Values from experiment

N2H4(H2PO3)2 was studied experimentally, and its melting point equals 152 °C.
As measured, CsSmGeS4 (orthorhombic, congruent, approximate) is found to have a melting point of 1086 °C.
SF4 was studied experimentally, and its melting point equals -121 °C.
As measured, NbSi2 (P6222, CrSi2 type, congruent) is found to have a melting point of 1930 °C.
Cu(NO3)2(H2O)3 (C2/c) was studied experimentally, and its melting point equals 114.5 °C.
As measured, KCu2(CN)3 is found to have a melting point of 327 °C.
As measured, Ba4Ge3Se9Br2 (hexagonal, congruent) is found to have a melting point of 731 °C.
Ar (solid) was studied experimentally, and its melting point equals -189.9 °C.
Gd0.99Nd0.01VO4 (I41/amd, zircon, Nd-doped, nominally 1 at%) was studied experimentally, and its melting point equals 1800 °C.
LaN (Fm-3m, NaCl type) was studied experimentally, and its melting point equals 2450 °C.
As measured, NaHS (approximate) is found to have a melting point of 350 °C.
Nb2Be17 was studied experimentally, and its melting point equals 1800 °C.